Laboratory data

| composition | core-level binding energy [eV], measured |
|---|---|
| Na (2s, relative to Fermi level, for Na) | 63.7 |
| Cu2ZnSnS4 (film, 3d3/2; electrodeposited and sulfurised, for Sn) | 495.3 |
| Al4(OH)8Si4O10 (kaolinite, Si 2p3/2, for Si) | 103 |
| Ag (3d5/2, calibration reference relative to Fermi edge, for Ag, 298 K) | 368.28 |
| Na (2s, for Na) | 63.4 |
| C3N4 (powder, graphitic, N 1s, C-N=C nitrogen, with under 1 wt% Pt-Ir deposited, for N) | 398.6 |
| Ta (5s1/2, for Ta) | 71 |
| Co(NH3)6Cl3 (2p3/2, for Co) | 781.8 |
| PrOCl (Pr 3d main peak, before sputtering, C 1s at 284.6 eV, for Pr) | 932.6 |
| Ga2O3 (Ga 3d, Ga-O component, native oxide on GaN, for Ga) | 20.3 |
| Tb (3d3/2, for Tb) | 1276 |
| Ta (3s1/2, for Ta) | 2708 |
| Ba0.9Ce0.1Mn0.7Cu0.3O3 (Cu 2p3/2, deconvoluted Cu(II) weak-interaction component, nominal composition, for Cu) | 934.8 |
| Sc2O3 (2p3/2, for Sc) | 403.8 |
| Ce (4d3/2, for Ce) | 109 |
| FeS2 (Pa-3, pyrite, S 2p3/2, referenced to Au 4f7/2 at 84.0 eV, for S) | 162.4 |
| Ca2GaTaO6 (powder, 3d, lower of two peaks, 0.03 Sm3+ doped, C 1s at 284.6 eV, for Ga) | 19.29 |
| CaWO4 (I41/a, scheelite, O 1s, fitted component assigned to W-O, for O) | 530.29 |
| SiO2 (amorphous, film, Si 2p, Si4+ peak, layer on Si with Au nanoparticles, for Si) | 103 |
| CaSb2O6 (P-31m, powder, hexagonal, P-31m, 3d3/2, doped with 2 mol% Mn4+, for Sb) | 538.65 |
| C (powder, graphite, 1s, C-C component, approximate, for C) | 284.3 |
| Gd2(SO4)3 (4d5/2, for Gd) | 145.9 |
| FeS2 (Pa-3, powder, pyrite, sulfide component, line not stated; surface oxidised in Na2CO3 solution, for Fe) | 706.5 |
| HgCl2 (4f7/2, for Hg) | 101.4 |
| Ti (3p3/2, for Ti) | 32.6 |
| Dy (4p1/2, for Dy) | 333.5 |
| Os (5p3/2, for Os) | 46 |
| Nd(IO3)3 (3d3/2, relative to vacuum level, for Nd) | 1013.4 |
| TiO2 (P42/mnm, powder, rutile, Ti 2p3/2, natural rutile with Fe and V impurities, for Ti) | 458.4 |
| Yb (5p, doublet not resolved, for Yb) | 23 |
| Rh (N1, for Rh) | 81 |
| Ti (3p, for Ti) | 33 |